Experimental results

Task: give the experimental result for Se (polycrystal, for Tl, 323 to 473 K).
Answer: activation energy of diffusion 8.1 kcal/mol

Task: give the experimental result for Ti (polycrystal, β, second of two listed Arrhenius terms, for V, 1173 to 1818 K).
Answer: activation energy of diffusion 57.2 kcal/mol

Q: What activation energy of diffusion has been measured for Nb0.6Ti0.4 (chemical interdiffusion, smoothed against composition, for Nb, 1273 to 1863 K)?
A: 57 kcal/mol.

Q: What activation energy of diffusion has been measured for Nb (for V)?
A: 96.8 kcal/mol.

Task: give the experimental result for NbC0.79 (for C, 2500 to 3100 K).
Answer: activation energy of diffusion 100 kcal/mol

Q: What activation energy of diffusion has been measured for Ni (polycrystal, for Ni)?
A: 63.8 kcal/mol.

Task: give the experimental result for Ca5(PO4)3F (apatite, for He).
Answer: activation energy of diffusion 33 kcal/mol

Q: What activation energy of diffusion has been measured for Nb (polycrystal, for C, 1073 to 1523 K)?
A: 32 kcal/mol.

Q: What activation energy of diffusion has been measured for Sn (for Sn, in the basal plane)?
A: 25.2 kcal/mol.

Q: What activation energy of diffusion has been measured for Pr (polycrystal, α, for Fe)?
A: 9.4 kcal/mol.

Task: give the experimental result for Mg (for Sb, along c, 781 to 896 K).
Answer: activation energy of diffusion 32.8 kcal/mol

Task: give the experimental result for K2SiO3 (amorphous, for K).
Answer: activation energy of diffusion 17.5 kcal/mol

Q: What activation energy of diffusion has been measured for ThO2 (for Pa, 2073 to 2273 K)?
A: 75.4 kcal/mol.

Task: give the experimental result for U (polycrystal, gamma, for Cr, 1070 to 1310 K).
Answer: activation energy of diffusion 24.46 kcal/mol

Q: What activation energy of diffusion has been measured for Co0.494Ni0.506 (polycrystal, contains 0.1-0.2% Mg, for Co, 1373 to 1623 K)?
A: 59.8 kcal/mol.

Task: give the experimental result for Fe (Fm-3m, polycrystal, γ, for Be, 1373 to 1623 K).
Answer: activation energy of diffusion 57.6 kcal/mol